Measured properties

- Ga2Rh5As (orthorhombic): unit cell (measured) a = 5.463 Å
- KCa14Si24O60(OH)5(H2O)5 (reyerite, natural, minor Na+Al for Si): unit cell (measured) a = 9.74 Å, c = 19.04 Å